| formula | work function [eV], experimental |
|---|---|
| W (Richardson work function) | 4.5 |